GaN (film, 7.8e+16 carriers per cm³, n-type, MOVPE-grown on sapphire, Hall, 297 K) by measurement -> electron mobility 500 cm²/(V s)
Bi2S3 (polycrystal, 3.8e+19 carriers per cm³, orthorhombic, doped with 0.5 wt% SnCl4, n-type, about 92% dense, approximate value, Hall, 298 K) by measurement -> electron mobility 31 cm²/(V s)
GaP (F-43m, zincblende, carrier density below 1e15 cm-3, 300 K) by measurement -> electron mobility 200 cm²/(V s)
PbS (Fm-3m, cubic) by measurement -> electron mobility 610 cm²/(V s)
In0.52Al0.48As (n-type, doped, majority carrier, 298 K) by measurement -> electron mobility 900 cm²/(V s)
PbTe (5.5e+17 carriers per cm³, n-type, degenerate, Hall, 4.2 K) by measurement -> electron mobility 1500000 cm²/(V s)
PbS (highest reported, 300 K) by measurement -> electron mobility 600 cm²/(V s)
GaAs (boat grown, est. impurities 2-4e16 cm-3, 77 K) by measurement -> electron mobility 17000 cm²/(V s)
In0.35Ga0.65Sb (film, 7.1e+15 carriers per cm³, n-type LPE layer, temperature not stated in table) by measurement -> electron mobility 7780 cm²/(V s)
Al0.74Ga0.26N (film, 4e+18 carriers per cm³, n-type, fully strained on AlN substrate, Hall) by measurement -> electron mobility 32 cm²/(V s)
SiC (1e+16 carriers per cm³, 15R, 300 K) by measurement -> electron mobility 380 cm²/(V s)
SiO2 (amorphous, lattice mobility, 300 K) by measurement -> electron mobility 20 cm²/(V s)
ZnO (film, 6e+19 carriers per cm³, Ga-doped, N-implanted 1e16 cm-2, annealed in O2 at 550 C, Hall, 298 K) by measurement -> electron mobility 21 cm²/(V s)
Fe2TiO5 (pseudobrookite, n-type, effective mobility) by measurement -> electron mobility 6.3 cm²/(V s)
Si (4.5e+15 carriers per cm³, minority carriers, p-type Czochralski, compensated with B and P; carrier density is of holes) by measurement -> electron mobility 593 cm²/(V s)
ZnSe (film, 1e+17 carriers per cm³, n-type, grown by LPE, 298 K) by measurement -> electron mobility 100 cm²/(V s)
Si (unstrained, 298 K) by measurement -> electron mobility 1470 cm²/(V s)
GaAs (undoped, low field) by measurement -> electron mobility 8000 cm²/(V s)
GaP (highest experimental value, Hall, 300 K) by measurement -> electron mobility 190 cm²/(V s)
GaAs (film, 2.6e+14 carriers per cm³, n-type vapour phase epitaxial, carriers given as N_D-N_A, Hall, 78 K) by measurement -> electron mobility 98000 cm²/(V s)
Ti4O7 (high-temperature phase, 300 K) by measurement -> electron mobility 1 cm²/(V s)
GaN (bulk) by measurement -> electron mobility 990 cm²/(V s)
In2O3 (film, oxygen-deficient, deposited at 190 °C on glass, Hall) by measurement -> electron mobility 56 cm²/(V s)
Ga2O3 (film, 9.6e+15 carriers per cm³, β, n-type, Si-doped homoepitaxial (001) layer, 298 K) by measurement -> electron mobility 145 cm²/(V s)
InP (film, 6e+15 carriers per cm³, n-type epitaxial layer, not intentionally doped, Hall, 77 K) by measurement -> electron mobility 20000 cm²/(V s)
AlSb (intrinsic, 298 K) by measurement -> electron mobility 200 cm²/(V s)
GaAs (film, low-field, high-purity n-type epitaxial layer, AsCl3 vapour-phase growth, approximate, 300 K) by measurement -> electron mobility 8000 cm²/(V s)
CdS (P63mc, wurtzite) by measurement -> electron mobility 330 cm²/(V s)
GaAs (weak doping limit, 300 K) by measurement -> electron mobility 8500 cm²/(V s)
GaAs (film, high purity MOCVD, total impurity content 5E14 per cm3, 77 K) by measurement -> electron mobility 125000 cm²/(V s)
Ga0.44In0.56As (polycrystal, 5.3e+15 carriers per cm³, as-grown, Hall, 300 K) by measurement -> electron mobility 6566 cm²/(V s)
In0.486Ga0.514P (film, epitaxial on GaAs, slightly anisotropic transport, Hall, 300 K) by measurement -> electron mobility 4190 cm²/(V s)